ZrO2 (film, passive film grown on the metal, in electrolyte, with Zr) by measurement -> Schottky barrier for electrons 1.8 eV
GaAs ((100) face, n-type, 7 A Se interlayer, with Mn) by measurement -> Schottky barrier for electrons 0.61 eV
Si ((111) face, Si(111)(7x7)-Pb interface structure, with Pb) by measurement -> Schottky barrier for electrons 0.7 eV
ZrO2 (film, ALD film on (100) Si, with Ni) by measurement -> Schottky barrier for electrons 3.2 eV
GaAs (effective barrier, n-type, direct contact without SiN interlayer, with Al) by measurement -> Schottky barrier for electrons 0.61 eV
CdTe (vacuum-cleaved surface, with Ag, 298 K) by measurement -> Schottky barrier for electrons 0.81 eV
Si ((111) face, n-type, epitaxial type A NiSi2, with NiSi2) by measurement -> Schottky barrier for electrons 0.65 eV
Al0.25Ga0.75As (film, thermionic emission analysis, epitaxial Al, Si-doped 2e17 cm-3, with Al, 298 K) by measurement -> Schottky barrier for electrons 0.92 eV